In the laboratory, CdSe (P63mc, wurtzite, direct, cryogenic temperature) shows a band gap of 1.8 eV.
In the laboratory, CdSe (hexagonal, direct, 0 K) shows a band gap of 1.9 eV.